composition	cohesive energy (lab-measured) [kJ/mol]
Co (sublimation enthalpy at 298.15 K, 298 K)	423
Fe (bcc, atomization enthalpy at 298 K, 298 K)	416.3